Reported measurements

## Ca(OH)2 (CdI2 type, for O-H)
Measured results
bond length: 0.96 Å

## Sn (form other than diamond structure, for Sn-Sn)
Measured results
bond length: 3.02 Å

## KLuNb6Cl18 (mean, apical (outer) Cl ligand, for Nb-Cl)
Measured results
bond length: 2.654 Å

## Tb2O3 (Mn2O3 type, for Tb-O)
Measured results
bond length: 2.29 Å

## KNO3 (II, shortest K-O, uncorrected for thermal motion, for K-O, 298 K)
Measured results
bond length: 2.828 Å

## MgO (for Mg-O)
Measured results
bond length: 2.103 Å

## AuF3 (P6122, AuF3 type, hexagonal, bridging F, for Au-F)
Measured results
bond length: 2.04 Å

## SmOF (fluorite, metal-anion distance, O and F not distinguished, for Sm-(O,F))
Measured results
bond length: 2.39 Å

## CuS (covellite, for S-S)
Measured results
bond length: 2.071 Å

## Nb (Im-3m, bcc, for Nb-Nb)
Measured results
bond length: 2.852 Å

## NH4BrO3 (solid, for Br-O)
Measured results
bond length: 1.64 Å

## Ni2SiO4 (Pnma, olivine, M1 site, mean of six, for Ni-O)
Measured results
bond length: 2.078 Å